{"formula": "Fe (polycrystal, desorption energy, beta2 state, for H)", "source": "experimental", "heat of adsorption [kJ/mol]": 41}
{"formula": "Pd (polycrystal, zero coverage limit, for H2, 298 K)", "source": "experimental", "heat of adsorption [kJ/mol]": 117}
{"formula": "Ta (polycrystal, zero coverage limit, for CO, 298 K)", "source": "experimental", "heat of adsorption [kJ/mol]": 560}
{"formula": "Rh ((111) face, low coverage, for CO)", "source": "experimental", "heat of adsorption [kJ/mol]": 130}
{"formula": "Zr (polycrystal, low coverage, for N2, 298 K)", "source": "experimental", "heat of adsorption [kJ/mol]": 630}
{"formula": "Ni (metal-H bond energy, relative to free H atom, for H, 298 K)", "source": "experimental", "heat of adsorption [kJ/mol]": 266}
{"formula": "Pd (polycrystal, zero coverage limit, for CO, 298 K)", "source": "experimental", "heat of adsorption [kJ/mol]": 180}
{"formula": "Fe (chemisorption enthalpy, for C2H4)", "source": "experimental", "heat of adsorption [kJ/mol]": 285}
{"formula": "Ru ((10-10) face, initial heat, low coverage, for CO)", "source": "experimental", "heat of adsorption [kJ/mol]": 157}
{"formula": "Si (chemisorption, for O2)", "source": "experimental", "heat of adsorption [kJ/mol]": 961.4}
{"formula": "Pd (initial heat of chemisorption, for H2)", "source": "experimental", "heat of adsorption [kJ/mol]": 112.9}
{"formula": "C (graphite, for Ar)", "source": "experimental", "heat of adsorption [kJ/mol]": 8.9}
{"formula": "Pt ((100) face, initial heat, one of two reported, surface structure not checked by LEED, for H2)", "source": "experimental", "heat of adsorption [kJ/mol]": 115}
{"formula": "W (physisorption, small fractional coverage, for Ar)", "source": "experimental", "heat of adsorption [kJ/mol]": 8}
{"formula": "C (graphite, desorption energy, coverage below 0.1, for D2, 90 to 140 K)", "source": "experimental", "heat of adsorption [kJ/mol]": 5.6}
{"formula": "Pt ((100) face, reconstructed hex surface, initial differential heat, for CO)", "source": "experimental", "heat of adsorption [kJ/mol]": 193}
{"formula": "TiO2 (P42/mnm, (110) face, rutile, molecular physisorption, for O2)", "source": "experimental", "heat of adsorption [kJ/mol]": 18}
{"formula": "Ag ((111) face, molecular, initial, weaker of two states listed, for O2)", "source": "experimental", "heat of adsorption [kJ/mol]": 11}
{"formula": "W ((100) face, single W adatom binding energy, derived from desorption field, for W)", "source": "experimental", "heat of adsorption [kJ/mol]": 775}
{"formula": "W (polycrystal, low coverage, for CO, 298 K)", "source": "experimental", "heat of adsorption [kJ/mol]": 420}
{"formula": "Rh ((111) face, for N2)", "source": "experimental", "heat of adsorption [kJ/mol]": 33.6}
{"formula": "Rh (for O2)", "source": "experimental", "heat of adsorption [kJ/mol]": 441}
{"formula": "Nb (standard enthalpy, third-law analysis assuming mobile adsorption, for Cm, 1896 K)", "source": "experimental", "heat of adsorption [kJ/mol]": 464}
{"formula": "ZnO (desorption energy, coverage 0.01, for CO2, 209 to 235 K)", "source": "experimental", "heat of adsorption [kJ/mol]": 44.9}
{"formula": "Ta (dissociative chemisorption, approximate, for N2)", "source": "experimental", "heat of adsorption [kJ/mol]": 585}
{"formula": "TiO2 ((110) face, approximate average of several data, for H2O)", "source": "experimental", "heat of adsorption [kJ/mol]": 51}
{"formula": "NaCl (second-law, tracer amounts, for NbCl5)", "source": "experimental", "heat of adsorption [kJ/mol]": 76}
{"formula": "Ni ((100) face, desorption energy at coverage 0.05, for Xe)", "source": "experimental", "heat of adsorption [kJ/mol]": 25.1}
{"formula": "Pt (Pt-H bond energy, relative to atomic H, approximate, for H)", "source": "experimental", "heat of adsorption [kJ/mol]": 255}
{"formula": "Pt ((110) face, reconstructed (1x2) surface, extrapolated to zero coverage, for CO, 300 K)", "source": "experimental", "heat of adsorption [kJ/mol]": 197}
{"formula": "Mo ((100) face, desorption energy, molecular gamma-state, for N2)", "source": "experimental", "heat of adsorption [kJ/mol]": 41}
{"formula": "Al2O3 (powder, transition alumina (γ and δ,θ), zero coverage, CO species C on tetrahedral Al sites, IR band near 2230 cm-1, surface outgassed at 1023 K, for CO)", "source": "experimental", "heat of adsorption [kJ/mol]": 83}